Rh4Sc5Si10 is metallic, so its band gap is 0 eV. What is the band gap of CeCu2Si2? It has none, as it is a metal.